Measured properties

As measured, SiC (P63mc, film, 4H, boron-related D centre, not the shallow B acceptor, for B) is found to have a defect level above the valence band of 0.55 eV.
As measured, Ge (substitutional, first of two acceptor levels, for Au) is found to have a defect level above the valence band of 0.15 eV.
Si (donor, +/0 transition, for vacancy) was studied experimentally, and its defect level above the valence band equals 0.05 eV.
As measured, Si (donor, for Au) is found to have a defect level above the valence band of 0.36 eV.
As measured, Ge (first acceptor level (-/0) of E centre, activation energy for hole emission, not corrected for capture barrier, for Bi-vacancy pair) is found to have a defect level above the valence band of 0.305 eV.
As measured, Ge (acceptor, p-type, As co-doped, for Mn) is found to have a defect level above the valence band of 0.16 eV.
Si (single acceptor, approximate, for Zn) was studied experimentally, and its defect level above the valence band equals 0.31 eV.
Si (acceptor, hole trap H2, for carbon-oxygen-hydrogen (COH) complex) was studied experimentally, and its defect level above the valence band equals 0.36 eV.
As measured, InP (for Cd) is found to have a defect level above the valence band of 0.057 eV.
As measured, Si (acceptor, substitutional, ionization energy, for In) is found to have a defect level above the valence band of 0.16 eV.
As measured, Si (donor, defect configuration uncertain, for Ag) is found to have a defect level above the valence band of 0.33 eV.
Si (for vacancy-boron complex) was studied experimentally, and its defect level above the valence band equals 0.45 eV.
Si (single donor, interstitial Mo, average of several groups' results, for Mo) was studied experimentally, and its defect level above the valence band equals 0.28 eV.
C (Fd-3m, diamond, acceptor, thermal activation energy, for B) was studied experimentally, and its defect level above the valence band equals 0.37 eV.
As measured, Si (for AgHx complex) is found to have a defect level above the valence band of 0.28 eV.
Si (donor, substitutional, for Mn) was studied experimentally, and its defect level above the valence band equals 0.34 eV.
GaAs (double donor, +/++ transition, p-type Zn-doped, for As antisite) was studied experimentally, and its defect level above the valence band equals 0.52 eV.
GaAs (hole trap in semi-insulating bulk or VPE material, tentative assignment, for Mn) was studied experimentally, and its defect level above the valence band equals 0.109 eV.
As measured, Si (for Al) is found to have a defect level above the valence band of 0.0685 eV.
As measured, Ge (donor, +/0, substitutional, apparent activation energy, for Co) is found to have a defect level above the valence band of 0.086 eV.
As measured, Si (donor, deep, for Fe) is found to have a defect level above the valence band of 0.39 eV.
Si (double acceptor, for Zn) was studied experimentally, and its defect level above the valence band equals 0.31 eV.
Ge (p-type, Arrhenius activation energy, for Ni-H complex) was studied experimentally, and its defect level above the valence band equals 0.154 eV.
As measured, GaN (film, acceptor, C on N site, GaN-on-Si buffer stack, for C) is found to have a defect level above the valence band of 0.85 eV.